Values from experiment

compound, source, monoclinic angle β [°]
CsWCl6, measured, 128.4
"CuO (powder, calcined at 400 °C, 63 nm crystallites)", measured, 99.111
Na3AlSiTe4 (monoclinic), measured, 107.4
VS4 (patronite), measured, 100.8
Sc2Ge2O7, measured, 102.5
"Sn2P2S6 (monoclinic, first modification)", measured, 91.1
"Bi(PO3)3 (monoclinic, P21/a setting)", measured, 93.35
"K0.48Na0.48Li0.04Nb0.96Bi0.04O3 (ceramic, perovskite, monoclinic cell)", measured, 90.34
"Y0.92Er0.08BO3 (vaterite-type, low-temperature, 11B-enriched)", measured, 112.9
Gd2O2SO4 (powder), measured, 107.34
"Na3AlF6 (cryolite, monoclinic)", measured, 90.18
HgBi2S4 (pavonite homologue N=3), measured, 118.3
"KMgFeSi4O10(OH)2 (celadonite-1M, 298 K)", measured, 100
ZnNaPO4 (beryllonite type), measured, 90.116
Y4Si2O7N2, measured, 111.1
FeSO4(H2O) (szomolnokite), measured, 118.94
Pu (β (monoclinic)), measured, 92.13
"CuPb2(AsO4)(SO4)(OH) (arsentsumebite, setting with a > c)", measured, 112.6
La2CaB10O19, measured, 91.4
(NH4)2SO3(H2O), measured, 97.79
"Ca2Al1.5Mn1.5(SiO4)3OH (piemontite, 298 K)", measured, 115.7
UMo5O12(OH)10 (mourite), measured, 102.22
KY(WO4)2 (wolframite type), measured, 130.5
ZnSiO3 (monoclinic), measured, 111.5